Laboratory data

- Gd(OH)3 (hexagonal): magnetic order (measured) antiferromagnetic
- Dy (helical above 85 K): magnetic order (measured) ferromagnetic
- La(Fe0.91Al0.09)13 (Fm-3c, NaZn13 type): magnetic order (measured) antiferromagnetic
- RhMnSb (semi-Heusler): magnetic order (measured) ferromagnetic
- Cr0.22(Bi0.15Sb0.85)1.78Te3 (film, 5 quintuple layers thick, on sapphire (0001), 1.5 K): magnetic order (measured) ferromagnetic
- CoCrFeNiAl2 (also ferromagnetic at 300 K): magnetic order (measured) ferromagnetic
- DyCr2Si2: magnetic order (measured) antiferromagnetic
- CrUO4 (Pbcn, 4.2 K): magnetic order (measured) antiferromagnetic
- FePt (ordered structure): magnetic order (measured) ferromagnetic
- CsNiF3 (ferromagnetic chains along c, antiferromagnetic interchain coupling): magnetic order (measured) antiferromagnetic
- Tb (hcp, antiferromagnetic between θ and TN): magnetic order (measured) ferromagnetic
- Mn0.5Zn0.5Fe2O4: magnetic order (measured) ferrimagnetic